Laboratory data

As measured, Al2O3 (R-3c, ruby, Cr3+-doped laser crystal, along a) is found to have a linear thermal expansion coefficient of 6.7 10⁻⁶/K.
As measured, Al (fcc, 99.996% purity, 293 to 573 K) is found to have a linear thermal expansion coefficient of 25 10⁻⁶/K.
As measured, Al3.92Cr0.50Si1.58O9.79 (mullite, about 10 wt% Cr2O3, along b, 573 to 1273 K) is found to have a linear thermal expansion coefficient of 6.2 10⁻⁶/K.
Cu (polycrystal, 99.95% pure, annealed, 298 K) was studied experimentally, and its linear thermal expansion coefficient equals 16 10⁻⁶/K.
SrCeO3 (mean coefficient, undoped) was studied experimentally, and its linear thermal expansion coefficient equals 11 10⁻⁶/K.
BeO (298 to 373 K) was studied experimentally, and its linear thermal expansion coefficient equals 6.5 10⁻⁶/K.
ThO2 (pure, 373 to 1503 K) was studied experimentally, and its linear thermal expansion coefficient equals 9.7 10⁻⁶/K.
As measured, Al (commercial purity, 99.7% Al) is found to have a linear thermal expansion coefficient of 24 10⁻⁶/K.
Ni0.92Sn0.08 (well-annealed, provisional value, 293 K) was studied experimentally, and its linear thermal expansion coefficient equals 14 10⁻⁶/K.
As measured, Cd is found to have a linear thermal expansion coefficient of 30 10⁻⁶/K.
Al (150 K) was studied experimentally, and its linear thermal expansion coefficient equals 18 10⁻⁶/K.
Bi2Sr2Ca2Cu3O10 (Bi2223, along c, 293 K) was studied experimentally, and its linear thermal expansion coefficient equals 15 10⁻⁶/K.
As measured, TiO2 (brookite, natural sample, along b, 298 to 898 K) is found to have a linear thermal expansion coefficient of 7 10⁻⁶/K.
As measured, Pt (190.9 K) is found to have a linear thermal expansion coefficient of 8.2 10⁻⁶/K.
B4C (ceramic, 298 to 1273 K) was studied experimentally, and its linear thermal expansion coefficient equals 5.8 10⁻⁶/K.
Si3N4 (mean, 293 to 973 K) was studied experimentally, and its linear thermal expansion coefficient equals 3.2 10⁻⁶/K.
As measured, Re (average over crystal axes, 100 K) is found to have a linear thermal expansion coefficient of 4.1 10⁻⁶/K.
Nb (Im-3m, bcc, 873 K) was studied experimentally, and its linear thermal expansion coefficient equals 7.6 10⁻⁶/K.
As measured, Mg (close-packed hexagonal, 293 to 473 K) is found to have a linear thermal expansion coefficient of 27 10⁻⁶/K.
As measured, BeAl2O4 (alexandrite, Cr3+-doped laser crystal, along b) is found to have a linear thermal expansion coefficient of 6 10⁻⁶/K.
As measured, Mn (α, 300 K) is found to have a linear thermal expansion coefficient of 23 10⁻⁶/K.
As measured, Al2O3 (R-3c, ceramic, α (corundum), 99.9% alumina, grain size 1-6 um, 298 to 1173 K) is found to have a linear thermal expansion coefficient of 7.8 10⁻⁶/K.
TiO2 (I41/amd, anatase, leading term of polynomial fit to data, in the basal plane, 273 K) was studied experimentally, and its linear thermal expansion coefficient equals 3.5 10⁻⁶/K.
As measured, Te (trigonal, along c, 260 K) is found to have a linear thermal expansion coefficient of -2.6 10⁻⁶/K.
As measured, HfV2 (cubic, 298 K) is found to have a linear thermal expansion coefficient of 9.9 10⁻⁶/K.
Mn (83 to 273 K) was studied experimentally, and its linear thermal expansion coefficient equals 16 10⁻⁶/K.
As measured, NaCl (Fm-3m, NaCl structure, 100 K) is found to have a linear thermal expansion coefficient of 25 10⁻⁶/K.
Pu (α, perpendicular to c and b, 294 to 377 K) was studied experimentally, and its linear thermal expansion coefficient equals 66 10⁻⁶/K.
As measured, YBa2Cu3O7 (oxygen content 7-δ, along c, 298 to 1200 K) is found to have a linear thermal expansion coefficient of 15 10⁻⁶/K.
Cu (200 K) was studied experimentally, and its linear thermal expansion coefficient equals 15 10⁻⁶/K.
As measured, PbSe (513 K) is found to have a linear thermal expansion coefficient of 19 10⁻⁶/K.
Tm (P63/mmc, hcp, along a, 297 K) was studied experimentally, and its linear thermal expansion coefficient equals 8.8 10⁻⁶/K.